Task: give the experimental result for Ti (film, at 9900 nm, vapour-deposited on aluminium foil, 80-100 nm thick, read from smooth curve, 298 K).
Answer: reflectance 92.2 %

Task: give the experimental result for Ag (at 10600 nm, mainly polished surfaces, 298 K).
Answer: reflectance 99 %

Q: What reflectance has been measured for CuTe (Pmmn, at 400 nm, vulcanite, R1, lower-reflectance polarisation)?
A: 25.6 %.

Task: give the experimental result for FeS2 (Pa-3, at 546 nm, pyrite).
Answer: reflectance 52 %

Task: give the experimental result for Au (film, at 650 nm, freshly evaporated opaque film).
Answer: reflectance 95.5 %

Task: give the experimental result for Ni (at 1060 nm, listed for 0.9-1.1 um band).
Answer: reflectance 72 %

Task: give the experimental result for Fe (at 500 nm, bulk metal, 298 K).
Answer: reflectance 55 %

Q: What reflectance has been measured for Bi2S3 (at 546 nm, bismuthinite, along b)?
A: 37.1 %.

Q: What reflectance has been measured for KFe2S3 (Cmcm, at 400 nm, rasvumite, R2, polished section)?
A: 23.6 %.

Q: What reflectance has been measured for CuFe2S3 (cubanite, orthorhombic, approximate, visible light)?
A: 40 %.

Task: give the experimental result for Au (at 488 nm).
Answer: reflectance 44 %

Q: What reflectance has been measured for Cr (at 563.5 nm)?
A: 65.6 %.

Q: What reflectance has been measured for Pb9As4S15 (at 370 nm, gratonite, mean over grains, unpolarised, in air)?
A: 38.9 %.

Q: What reflectance has been measured for Al (at 800 nm, optically smooth, normal incidence, 298 K)?
A: 87 %.

Task: give the experimental result for InSb (at 688.8 nm).
Answer: reflectance 47 %

Task: give the experimental result for Cu2S (at 600 nm, chalcocite).
Answer: reflectance 30 %

Task: give the experimental result for As4S (at 640 nm, duranusite, R2, higher of two polarisations).
Answer: reflectance 30 %

Q: What reflectance has been measured for Co (at 254 nm)?
A: 43 %.

Q: What reflectance has been measured for Cu (film, at 650 nm, fresh vacuum-deposited surface)?
A: 96.6 %.

Task: give the experimental result for CuAs2 (P21/c, at 580 nm, paxite, R2, polished section).
Answer: reflectance 49.1 %

Q: What reflectance has been measured for Cu2FeSnS4 (stannite, white light (3050 K source), relative to pyrite 54.5%, 298 K)?
A: 28 %.

Q: What reflectance has been measured for Au (at 12000 nm, polished surface)?
A: 98 %.

Q: What reflectance has been measured for C (P63/mmc, at 589 nm, graphite, along c)?
A: 7 %.

Q: What reflectance has been measured for Fe (at 600 nm, bulk metal, 298 K)?
A: 57.5 %.

Q: What reflectance has been measured for NaCrS2 (R-3m, at 580 nm, caswellsilverite, R2 of anisotropic grain, polarised light)?
A: 21.3 %.

Q: What reflectance has been measured for Bi2Se2Te (at 580 nm, skippenite, R1, lower reflectance of anisotropic section, natural sample)?
A: 49.1 %.

Q: What reflectance has been measured for Ag3SbS3 (at 540 nm, pyrargyrite, maximum)?
A: 34 %.

Q: What reflectance has been measured for Nb (Im-3m, at 650 nm, bcc, 298 K)?
A: 50.5 %.

Q: What reflectance has been measured for W (at 10200 nm, polished, near-normal 15 deg incidence, 298 K)?
A: 95.5 %.

Q: What reflectance has been measured for Ge (at 413.3 nm, derived from measured optical constants, 298 K)?
A: 46.3 %.

Q: What reflectance has been measured for Os (at 413 nm)?
A: 63.9 %.

Q: What reflectance has been measured for CaWO4 (at 22500 nm, scheelite, polished surface)?
A: 36 %.